- GaPO4 (alpha-quartz type, IEEE 176-1987 signs, right-handed crystal, 773 K): piezoelectric coefficient d11 (measured) 4.5 pC/N
- AlPO4 (berlinite): piezoelectric coefficient d11 (measured) 3.33 pC/N
- SiO2 (trigonal, point group D3): piezoelectric coefficient d11 (measured) 2.2 pC/N
- SiO2 (quartz, x-cut, thickness expander mode): piezoelectric coefficient d11 (measured) 2.3 pC/N
- SiO2 (quartz, along a): piezoelectric coefficient d11 (measured) 2.17 pC/N
- NaH3(SeO3)2 (x perpendicular to b' and c', y = b', 193 K): piezoelectric coefficient d11 (measured) 16 pC/N
- Sn2P2S6 (298 K): piezoelectric coefficient d11 (measured) 244 pC/N
- SiO2 (quartz, right-handed quartz): piezoelectric coefficient d11 (measured) 2.31 pC/N